Measured properties

As measured, Fe0.01Pt0.99 (disordered fcc, approximate, per Fe atom, low temperature) is found to have a saturation moment per atom of 0.05 μB.
As measured, BaFe18O27 (P63/mmc, W-type hexagonal ferrite, 0 K) is found to have a saturation moment per atom of 0.596 μB.
As measured, Mn2VGa (Fm-3m, L21, at 4.2 or 5 K) is found to have a saturation moment per atom of 0.47 μB.
Tm (low-temperature saturation in applied field, 0 K) was studied experimentally, and its saturation moment per atom equals 7.14 μB.
BaMn2Fe16O27 (P63/mmc, W-type hexagonal ferrite, 0 K) was studied experimentally, and its saturation moment per atom equals 0.596 μB.
As measured, Co (cubic, absolute saturation, 0 K) is found to have a saturation moment per atom of 1.745 μB.
As measured, Fe0.69Rh0.31 (0 K) is found to have a saturation moment per atom of 2.29 μB.
Co2MnGe (low temperature compared to Tc) was studied experimentally, and its saturation moment per atom equals 1.27 μB.
Fe3O4 (Fd-3m, inverse spinel, spontaneous magnetisation at 0 K, 0 K) was studied experimentally, and its saturation moment per atom equals 0.586 μB.
Fe0.75Rh0.25 (0 K) was studied experimentally, and its saturation moment per atom equals 2.39 μB.
Eu3Fe5O12 (Ia-3d, garnet, absolute saturation moment) was studied experimentally, and its saturation moment per atom equals 0.125 μB.
As measured, Gd3Y3Fe23H17 (Fm-3m, powder, Th6Mn23 type, 4.2 K) is found to have a saturation moment per atom of 0.765 μB.